CuBiS2's bandgap is 1.65 eV. Consider Cu3YS3, which has a bandgap of around 1.78 eV.